Values from experiment

Measurements on Al2O3 (ceramic, 99.5% pure substrate ceramic) yield a breakdown field of 0.25 MV/cm. Measurements on NaF (rms optical field, 30 ps laser pulses, bulk) yield a breakdown field of 10.77 MV/cm. By experiment, one obtains for Al2O3 a breakdown field of 0.134 MV/cm. By experiment, one obtains for Si3N4 (ceramic, commercial substrate grade) a breakdown field of 0.1 MV/cm. By experiment, one obtains for Si2ON2 (amorphous, film) a breakdown field of 11 MV/cm. Measurements on Al2O3 (300 K) yield a breakdown field of 3 MV/cm. Measurements on BeO (ceramic, 99.9% BeO) yield a breakdown field of 0.14 MV/cm. Measurements on Al2O3 (film, thin film, thickness down to about 30 A) yield a breakdown field of 23 MV/cm. By experiment, one obtains for SiO2 (quartz, dc, 0.005 cm thick, 293 K) a breakdown field of 6 MV/cm. Measurements on Ta2O5 (amorphous, film, anodic, Au top electrode, approximate) yield a breakdown field of 4 MV/cm. By experiment, one obtains for NaBr (along [100], 300 K) a breakdown field of 1 MV/cm. By experiment, one obtains for KCl (optical-frequency field of CO2 laser, not d.c.) a breakdown field of 1.39 MV/cm. By experiment, one obtains for SrTiO3 (film) a breakdown field of 1 MV/cm. Measurements on Al2O3 (ceramic, ac, 6.35 mm thick, 99.9 wt% pure, 298 K) yield a breakdown field of 0.094 MV/cm. Measurements on BeO (ceramic, 1.5 mm thick, density 2.92 g/cm3) yield a breakdown field of 0.5 MV/cm. By experiment, one obtains for PbZrO3 (0.016 cm thick, 0% porosity) a breakdown field of 0.08 MV/cm. Measurements on Si (critical field for avalanche breakdown) yield a breakdown field of 0.3 MV/cm. By experiment, one obtains for Al2O3 (film, approximate, solution-processed, annealed at 400 C, 35-40 nm thick) a breakdown field of 4 MV/cm. By experiment, one obtains for Al2O3 (amorphous, film, solution-processed AlxOy, deep-UV processed at up to 150 C, 52 nm thick) a breakdown field of 4.1 MV/cm. By experiment, one obtains for BaTiO3 (polycrystal, dc, 298 K) a breakdown field of 0.117 MV/cm. By experiment, one obtains for SiO2 (amorphous, film, CVD from SiH4+O2 at 450 C, contains H) a breakdown field of 8 MV/cm. By experiment, one obtains for BeO (before irradiation) a breakdown field of 0.25 MV/cm. By experiment, one obtains for Al2O3 (ceramic, 99.5% pure) a breakdown field of 0.25 MV/cm. By experiment, one obtains for SiO2 (amorphous, film, 25 nm gate oxide grown on SIMOX silicon) a breakdown field of 11.5 MV/cm.